Measured properties

[lab-measured] Cu3Au (2p3/2, for Cu): core-level binding energy = 931.8 eV
[lab-measured] Sn (4p3/2, one-particle approximation not valid, for Sn): core-level binding energy = 83.6 eV
[lab-measured] LiI (3d3/2, for I): core-level binding energy = 631.6 eV
[lab-measured] Gd2O3 (3d5/2, for Gd): core-level binding energy = 1186 eV
[lab-measured] KAsF6 (3d, for As): core-level binding energy = 47.8 eV
[lab-measured] AlF1.4(OH)1.6(H2O)1 (powder, pyrochlore, O 1s, main component, charge reference C 1s 285 eV, for O): core-level binding energy = 533 eV
[lab-measured] Al2Si2O5(OH)4 (kaolinite, 2p, for Al): core-level binding energy = 74.4 eV
[lab-measured] V (L1 (2s), for V): core-level binding energy = 628.2 eV
[lab-measured] NiO (2p3/2, for Ni): core-level binding energy = 854 eV
[lab-measured] Nb2AsC (1s, for C): core-level binding energy = 281.5 eV
[lab-measured] NaN3 (N 1s, for N): core-level binding energy = 398.6 eV
[lab-measured] Fe2(NO)(CN)5 (N 1s, NO group, for N): core-level binding energy = 402.6 eV
[lab-measured] La0.50Sr0.50CrO3 (3d5/2, C 1s at 284.8 eV, for La): core-level binding energy = 834.3 eV
[lab-measured] Th (5p3/2, for Th): core-level binding energy = 177.2 eV
[lab-measured] Th (4d5/2, for Th): core-level binding energy = 677 eV
[lab-measured] As (2p1/2, for As): core-level binding energy = 1359.1 eV